According to lab measurements, Mn3O4 (I41/amd, hausmannite, from specific gravity of mineral) has a density of 4.9 g/cm³.
According to lab measurements, TiO2 (X-ray density) has a density of 4.28 g/cm³.
In the laboratory, NaAlSiO4 (nepheline, hexagonal, 294 K) shows a density of 2.62 g/cm³.
In the laboratory, C (amorphous, film, mass-selected ion beam deposited, about 90% sp3, under 9 at.% H) shows a density of 3 g/cm³.
In the laboratory, Sb (metallic (γ)) shows a density of 6.6 g/cm³.
In the laboratory, CuAlGeSe4 (tetragonal) shows a density of 4.75 g/cm³.
According to lab measurements, Fe0.93O (Fm-3m, wustite, NaCl type) has a density of 5.658 g/cm³.
According to lab measurements, PbTe (300 K) has a density of 8.16 g/cm³.
According to lab measurements, Mn3B4 (Immm, Ta3B4 type, directly measured, not X-ray) has a density of 5.9 g/cm³.
According to lab measurements, Bi2Se3 (solid at its melting point) has a density of 7.27 g/cm³.
In the laboratory, Cd (293 K) shows a density of 8.63 g/cm³.
In the laboratory, Ti3SnC2 (P63/mmc, theoretical density from lattice parameters) shows a density of 5.95 g/cm³.
According to lab measurements, Tl2S5 (P212121, directly measured density) has a density of 5.18 g/cm³.
According to lab measurements, Ca3(SO4)Ge(OH)6(CO3)(H2O)12 (carraraite, calculated from cell) has a density of 1.979 g/cm³.
According to lab measurements, CsI (Na-doped or Tl-doped scintillator) has a density of 4.51 g/cm³.
According to lab measurements, Na4P2O7(H2O)10 has a density of 1.8 g/cm³.
According to lab measurements, SbNbO4 (Pna21, stibiocolumbite, calculated from unit cell) has a density of 5.68 g/cm³.
In the laboratory, AlAs (F-43m, zincblende, 300 K) shows a density of 3.74 g/cm³.
In the laboratory, Co(NH3)6I3 shows a density of 2.75 g/cm³.
According to lab measurements, Tb2GeSe5 (α, tetragonal, experimental) has a density of 6.5 g/cm³.
In the laboratory, NaAlSi3O8 (high albite, heated natural albite, 97.7% Ab) shows a density of 2.616 g/cm³.
In the laboratory, Ta (from specific gravity) shows a density of 16.6 g/cm³.
In the laboratory, Ga7Sb7Te8Cl26 (triclinic, calculated from X-ray cell, 123 K) shows a density of 3.74 g/cm³.
In the laboratory, Sb2Te3 shows a density of 6.52 g/cm³.
According to lab measurements, BiVO4 (Pbcn, pucherite, calculated from unit cell) has a density of 6.63 g/cm³.
According to lab measurements, Au0.665Cu0.335 (298 K) has a density of 16.47 g/cm³.
According to lab measurements, Se (trigonal, 298 K) has a density of 4.79 g/cm³.
According to lab measurements, Fe (initial density of shock samples) has a density of 7.867 g/cm³.
In the laboratory, Ce (contains 0.08% Si) shows a density of 6.75 g/cm³.
According to lab measurements, SrCO3 (288 to 298 K) has a density of 3.7 g/cm³.
According to lab measurements, InP has a density of 4.784 g/cm³.
In the laboratory, K2Cu(SO4)Cl2 (chlorothionite) shows a density of 2.67 g/cm³.